Researchers measured Cr (at 248 nm) and found that its reflectance is 54.4 %.

When Pd11Sb2As2 (Fd-3m, at 580 nm, isomertieite, polished section) is measured, the reflectance is 57.4 %.

When KI (at 83000 nm, residual-ray band) is measured, the reflectance is 30.2 %.

When Ir (film, at 189 nm, opaque film evaporated on glass at 313 K, 298 K) is measured, the reflectance is 37 %.

When Ni (at 207 nm, electrolytically etched, 298 K) is measured, the reflectance is 40.4 %.

When PbSe (Fm-3m, at 700 nm, clausthalite) is measured, the reflectance is 47.2 %.

Researchers measured Al (at 2000 nm, polished surface, 599 K) and found that its reflectance is 92.8 %.

When CaFe3Si2O8(OH) (at 580 nm, ilvaite, R1, minimum for polarised light) is measured, the reflectance is 6.3 %.

When Ge (crystalline, approximate, low-energy limit (photon energy near zero)) is measured, the reflectance is 36 %.

Researchers measured Tb22Fe67Co11 (amorphous, film, at 780 nm) and found that its reflectance is 60 %.

Researchers measured Pd2Sb (Cmc21, at 650 nm, naldrettite, R1, in air) and found that its reflectance is 58.5 %.

When Ag (at 582 nm, 298 K) is measured, the reflectance is 95.4 %.